Values from experiment

Cu (298 K) | measured | shear modulus 45 GPa
Ru (P63/mmc, hcp, approximate, 298 K) | measured | shear modulus 171 GPa
Fe (Im-3m, bcc, along [110], 298 K) | measured | shear modulus 66 GPa
Mg (293 K) | measured | shear modulus 16 GPa